{"formula": "BaTiO3 (ceramic, hydrothermal powder, sintered at 1200 C, density 5.83 g/cm3, 293 K)", "source": "measured", "static permittivity": 3300}